ThO2 (mean metal-oxygen distance in coordination shell, for Th-O) | experimental | bond length 2.4 Å
BiOCl (for Bi-O) | experimental | bond length 2.3 Å
TlS (Tl3+ site, 4-coordinate, for Tl-S) | experimental | bond length 2.6 Å
Sn4P3 (R-3m, laitakarite type, for Sn-P) | experimental | bond length 2.7 Å